Measured properties

Fe (α, along [111]) by measurement -> shear modulus 59.82 GPa
BeO (P63mc, wurtzite, Hill average from single-crystal constants, 298 K) by measurement -> shear modulus 165.33 GPa
CaMg(CO3)2 (R-3, dolomite) by measurement -> shear modulus 45 GPa
Be3Al2Si6O18 (P6/mcc, beryl, sample of density 2.724 g/cm3, Hill average from single-crystal elastic constants, 298 K) by measurement -> shear modulus 78.76 GPa
C (diamond, Voigt average from single-crystal elastic constants) by measurement -> shear modulus 536 GPa
Mg (P63/mmc, hcp (A3)) by measurement -> shear modulus 16.87 GPa
Pt0.798Ir0.202 (1073 K) by measurement -> shear modulus 70.1 GPa
Zn (polycrystal, averaged literature data, extrapolated to 0 K with empirical linear temperature law, 0 K) by measurement -> shear modulus 44.82 GPa
SrO (polycrystal, cubic, polycrystal average from single-crystal data, 293 K) by measurement -> shear modulus 59 GPa
Fe0.9985W0.0015 (minor C, Si, Mn, 0.27% Ni impurities, 298 K) by measurement -> shear modulus 83.85 GPa
W (annealed, 298 K) by measurement -> shear modulus 160 GPa
Mg58.5Cu30.5Y11 (amorphous) by measurement -> shear modulus 20.4 GPa
Ag (isotropic-solid value) by measurement -> shear modulus 33.8 GPa
Al2SiO5 (andalusite, isotropic aggregate value, 298 K) by measurement -> shear modulus 99.1 GPa
ZrB2 (P6/mmm, AlB2 type) by measurement -> shear modulus 220 GPa
MnO (isotropic average, 300 K) by measurement -> shear modulus 68.3 GPa